By experiment, one obtains for Zn (calorimetric) a Debye temperature of 220 K.